Experimental results

[experimental] Tl0.5Pb0.5CaSr2Cu2O7 (P4/mmm, approximate maximum value): superconducting temperature = 90 K
[experimental] V3Si (zero magnetic field): superconducting temperature = 17 K
[experimental] C8KTl1.5 (stage 2 graphite intercalation compound): superconducting temperature = 1.3 K
[experimental] CuBa2Ca2Cu3O8 (Cu-1223): superconducting temperature = 120 K
[experimental] Sr2RuO4 (high-purity floating-zone crystal): superconducting temperature = 1.5 K
[experimental] LaC2 (tetragonal): superconducting temperature = 1.61 K
[experimental] NbN (film, ion-beam sputtered, N2 only in second source): superconducting temperature = 11.6 K
[experimental] Ir0.93Te2 (Pa-3, pyrite, approximate, synthesized under high pressure): superconducting temperature = 4.7 K
[experimental] Sn (β-Sn (white)): superconducting temperature = 3.72 K
[experimental] Mo0.52Re0.48: superconducting temperature = 11.1 K
[experimental] BiSr2CaCu2O7 (Bi-1212, highest reported, optimized doping, nominal oxygen content): superconducting temperature = 102 K
[experimental] BiNi (P63/mmc, B8_1): superconducting temperature = 4.25 K
[experimental] YBa2Cu3O7 (film, depressed Tc, laser-deposited film on SrTiO3): superconducting temperature = 88 K
[experimental] Tl0.6LaSrCu1.4O5 (P4/mmm, ceramic, TlBa2CuO5 type, onset, nominal composition, minor second phase): superconducting temperature = 40 K
[experimental] Nb3Sn (zero-disorder value): superconducting temperature = 17.9 K
[experimental] Ho1.2Mo6Se8 (Chevrel phase, rhombohedral): superconducting temperature = 6.1 K